Reported measurements

Ba0.85Ca0.15Ti0.90Zr0.10O3 (ceramic, perovskite, sol-gel powder, 95% dense, 15 um grains) by measurement -> static permittivity 2482
LiNbO3 (approximate, along a) by measurement -> static permittivity 80
Bi0.47Na0.47Ba0.06TiO3 (ceramic, eps33, along poling axis) by measurement -> static permittivity 580
PbO (tetragonal, 298 K) by measurement -> static permittivity 25.9
CdSe (P63mc, wurtzite, averaged) by measurement -> static permittivity 9.63
BeO by measurement -> static permittivity 7.4
AlN (P63mc, wurtzite, along c) by measurement -> static permittivity 9.32
SiO2 (amorphous, fused quartz, microwave substrate data) by measurement -> static permittivity 3.8
PbTiO3 (film, at 100 kHz, 5 wt% La2O3 doped, (111) oriented, along [111]) by measurement -> static permittivity 320
TiO2 (I41/amd, anatase) by measurement -> static permittivity 30
S (principal axis II) by measurement -> static permittivity 3.82
Pb5Ge3O11 (Czochralski-grown, along c, 298 K) by measurement -> static permittivity 41
Si3N4 (ceramic, at 1 MHz, 298 K) by measurement -> static permittivity 7
SiO2 (quartz, at 1.6 MHz, along c) by measurement -> static permittivity 4.6
Al2O3 (corundum, at 60 Hz, 298 K) by measurement -> static permittivity 9
Pb0.988(Ti0.48Zr0.52)0.976Nb0.024O3 (ceramic, poled, perpendicular to poling axis, constant strain) by measurement -> static permittivity 916
ZnS (multispectral grade, at 35 GHz) by measurement -> static permittivity 8.39
BN (polycrystal, pyrolytic, textured, along c, 300 K) by measurement -> static permittivity 3.4
BaTiO3 (ceramic) by measurement -> static permittivity 3181
CaV2O6 (ceramic, microwave frequency) by measurement -> static permittivity 10.2
InP (300 K) by measurement -> static permittivity 12.56
Y3Al0.5Fe4.5O12 (garnet) by measurement -> static permittivity 15.5
Al2O3 (ceramic, 99% alumina, at 1 MHz, 773 K) by measurement -> static permittivity 11.1
SrCO3 (Pnma, strontianite, at 167 kHz) by measurement -> static permittivity 8.85
PbZr0.25Ti0.75O3 (film, tetragonal perovskite, at 33 Hz, sol-gel film on Pt/Ti/Si) by measurement -> static permittivity 350
Na0.46K0.04Bi0.5TiO3 (rhombohedral, unpoled, at 1 kHz, along [001], 298 K) by measurement -> static permittivity 805
CdSe (hexagonal, 298 K) by measurement -> static permittivity 10.6
BaZnSi3O8 (ceramic, plagioclase type, microwave, 15.4 GHz) by measurement -> static permittivity 6.6
LiNbO3 (unclamped, in the basal plane) by measurement -> static permittivity 84
Ba0.9Ca0.1Fe0.5Nb0.5O3 (ceramic, at 6.8 GHz) by measurement -> static permittivity 52.1
ZnO (hexagonal 6mm, clamped (constant strain), along c) by measurement -> static permittivity 8.8
Al2O3 (R-3c, sapphire, along c, 298 K) by measurement -> static permittivity 11.4